Measured properties

[experimental] NaBr (mean over range, 89 to 194 K): volume thermal expansion coefficient = 107 10⁻⁶/K
[experimental] KI (298 K): volume thermal expansion coefficient = 128 10⁻⁶/K
[experimental] Ni: volume thermal expansion coefficient = 38 10⁻⁶/K
[experimental] Al4.78Si1.22O9.61 (Pbam, mullite, 1273 to 1673 K): volume thermal expansion coefficient = 20 10⁻⁶/K